As measured, Mn2O3 (bixbyite, M1 site, six equal bonds, for Mn-O) is found to have a bond length of 2 Å.
GdSrAlO4 (apical O along c, mixed Gd/Sr site average, for Gd-O, along c) was studied experimentally, and its bond length equals 2.5 Å.
Mo6Br12(H2O)2 (for Mo-Mo) was studied experimentally, and its bond length equals 2.6 Å.
As measured, Cs2Ti3Nb12Cl27O8 (mean, apical (outer) Cl ligand, for Nb-Cl) is found to have a bond length of 2.6 Å.